Laboratory data

According to lab measurements, PbTe (Fm-3m, rock-salt, 300 K) has a refractive index of 5.7.
According to lab measurements, PbSO4 (Pnma, at 430.8 nm, anglesite, least principal value, 293 K) has a refractive index of 1.9128.